- Fe3Al0.5Si0.5 (Fe with 8 Fe nearest neighbours (B site), for Fe, 298 K): hyperfine field (experimental) 29.87 T
- Fe2.5Cr0.5Al0.5Si0.5 (Fe with 8 Fe nearest neighbours (B site), for Fe, 298 K): hyperfine field (experimental) 25.31 T
- Fe (dilute implanted 161Dy impurity in iron, well-defined-field fraction (about 55%), for Dy, 298 K): hyperfine field (experimental) 450 T
- YBa2Cu3O7 (saturation; dilute Fe dopant, site A (Cu1 chain), oxygen content 7-δ, for Fe): hyperfine field (experimental) 21.5 T
- Gd3Co11B4 (2c site, for Co, 4.2 K): hyperfine field (experimental) 5.3 T
- GdFe2 (Fd-3m, cubic Laves, for Fe, 300 K): hyperfine field (experimental) 21.7 T
- K2FeF5(H2O) (low-temperature saturation value, for Fe): hyperfine field (experimental) 52 T
- IrF6 (for Ir, 4.2 K): hyperfine field (experimental) 187.6 T
- Fe (α, at dilute 111Cd impurity probe, field sign negative, for Cd, 298 K): hyperfine field (experimental) 38.4 T
- Gd2Sn2O7 (Fd-3m, pyrochlore, approximate value, for Gd, 0.027 K): hyperfine field (experimental) 30 T
- ErFe4B (6i site, for Fe, 77 K): hyperfine field (experimental) 18.5 T
- La0.2Ca0.8FeO2.6 (octahedral site, first of two components, for Fe, 295 K): hyperfine field (experimental) 52.7 T
- Gd3Fe62B14 (subspectrum Fe4, site not assigned, multiphase sample, for Fe, 300 K): hyperfine field (experimental) 15.5 T
- YFe10V2 (I4/mmm, ThMn12 type, average over Fe sites, for Fe): hyperfine field (experimental) 23 T
- Gd(Fe0.83Al0.17)12 (I4/mmm, ThMn12 type, subspectrum I, assigned to 8i site, annealed, for Fe, 298 K): hyperfine field (experimental) 26.8 T
- BaCo0.2Zn0.2Ti0.4Fe11.2O19 (P63/mmc, polycrystal, M-type hexaferrite (magnetoplumbite), 2b site, for Fe, 298 K): hyperfine field (experimental) 38.6 T
- FeNi (P4/mmm, L1_0, ordered phase, Santa Catharina meteorite, for Fe): hyperfine field (experimental) 29.1 T
- Y3Fe5O12 (garnet, tetrahedral site, Fe3+, for Fe, 298 K): hyperfine field (experimental) 39 T
- Fe1.08Te (average, for Fe): hyperfine field (experimental) 10.34 T
- Fe3O4 (Fd-3m, spinel, B site (octahedral), for Fe, 300 K): hyperfine field (experimental) 46.5 T
- GdAl2 (dilute 119Sn impurity in host, for Sn, 5 K): hyperfine field (experimental) 29.3 T
- Co50Fe35Ni15 (powder, bcc, mean of field distribution, as mechanically alloyed, for Fe): hyperfine field (experimental) 33.02 T
- Fe3O4 (Fd-3m, inverse spinel, tetrahedral A site, for Fe): hyperfine field (experimental) 50.8 T
- Al2O3 (0.14 at.% Fe3+ impurity, paramagnetic, slow-relaxing ±5/2 Kramers doublet, for Fe, 77 K): hyperfine field (experimental) 54.8 T
- Np3S5 (site I, for Np, 4.2 K): hyperfine field (experimental) 255 T
- Fe3O4 (Fd-3m, powder, magnetite, site A, possibly non-stoichiometric, in multiphase particles, for Fe, 298 K): hyperfine field (experimental) 49.4 T
- NpSb (for Np, 4.2 K): hyperfine field (experimental) 470 T
- BaFe12O19 (ceramic, M-type hexaferrite, 12k site, for Fe): hyperfine field (experimental) 41.09 T
- GeV4S8 (highest-field of three V sites, for V, 1.4 K): hyperfine field (experimental) 5.9 T
- Fe2O3 (R-3c, powder, hematite, natural hematite in red ochre, main component (85% area), for Fe, 298 K): hyperfine field (experimental) 50.8 T
- Fe (film, first atomic layer at W(110) interface, 21-layer film, prepared at 90 K, for Fe): hyperfine field (experimental) 20.4 T
- Fe0.8Al0.2 (powder, bcc disordered, mean of distribution, mechanically alloyed 12 h, nanocrystalline, for Fe): hyperfine field (experimental) 28.2 T